Measured properties

composition & method & density [g/cm³] \\
\hline
Ba8Ga16Sn30 (I-43m, type-VIII clathrate) & experiment & 6.15 \\
CsBr (220 K) & experiment & 4.482 \\
ZnAl2O4 (Fd-3m, gahnite) & experiment & 4.6 \\
Sm3O4Br (orthorhombic) & experiment & 6.64 \\